Reported measurements

composition, source, magnetic anisotropy constant [MJ/m³]
SmFe11Ti, experimental, 4.87
"Ni (cubic K1, 298 K)", experimental, -0.0045
"Yb3Fe5O12 (Ia-3d, garnet, K1, 300 K)", experimental, -0.0006
BaFe18O27 (293 K), experimental, 0.3